Measured properties

Researchers measured In0.53Ga0.47As (lattice matched, InP grown on InGaAs, with InP, In0.53Ga0.47As's edge is higher) and found that its size of the valence band offset is 340 meV.
When CdTe (film, zincblende, heavy-hole offset, MnTe strained to CdTe, with MnTe, CdTe's edge is higher) is measured, the size of the valence band offset is 340 meV.
Researchers measured Si0.685Ge0.3C0.015 (film, epitaxial layer on Si, with Si) and found that its size of the valence band offset is 170 meV.
Researchers measured InP (low temperature, 100 A single quantum well, with In0.66Ga0.34As0.755P0.245, In0.66Ga0.34As0.755P0.245's edge is higher) and found that its size of the valence band offset is 306 meV.
Researchers measured In0.52Al0.48As (approximate, staggered type II, with InP) and found that its size of the valence band offset is 160 meV.
Researchers measured In0.17Ga0.83As (film, heavy holes, pseudomorphic strained InGaAs, grown on GaAs, with Al0.32Ga0.68As) and found that its size of the valence band offset is 157 meV.
Researchers measured In0.53Ga0.47As (with InP) and found that its size of the valence band offset is 346 meV.
When In0.15Ga0.85As (heavy-hole edge, strained superlattice on GaAs, with GaAs, In0.15Ga0.85As's edge is higher) is measured, the size of the valence band offset is 50 meV.
When Si (film, both layers strained on relaxed Si0.7Ge0.3, with Si0.4Ge0.6, Si0.4Ge0.6's edge is higher) is measured, the size of the valence band offset is 435 meV.
When In0.53Ga0.47As (with InP) is measured, the size of the valence band offset is 340 meV.
Researchers measured InP (lattice matched, consensus of measurements, with In0.53Ga0.47As, In0.53Ga0.47As's edge is higher) and found that its size of the valence band offset is 340 meV.
Researchers measured GaN0.1As0.9 (strain-free, from modelling hh-lh splitting, with GaP, GaN0.1As0.9's edge is higher) and found that its size of the valence band offset is 200 meV.